Laboratory data

Measurements on CrSb2 (loellingite, 80 K) yield a unit cell of a = 6.018 Å, b = 6.874 Å, c = 3.27 Å.
Measurements on Nd2O2SO4 (powder, orthorhombic) yield a unit cell of c = 13.33 Å.
By experiment, one obtains for Cs3Ta5O14 (orthorhombic) a unit cell of c = 7.388 Å.
Measurements on KF (Fm-3m, rock salt) yield a unit cell of a = 5.36 Å.